composition, source, refractive index
"RbCl (Fm-3m, at 589 nm, β)", measured, 1.493